Values from experiment

- Li2SO4(H2O) (left crystal, Y parallel b, Z parallel c): piezoelectric coefficient d34 (measured) -1.03 pC/N